- SiC (P63mc, 4H, tentative assignment, EPR centre SI-5, for carbon antisite-vacancy pair): defect level below the conduction band (experimental) 1.1 eV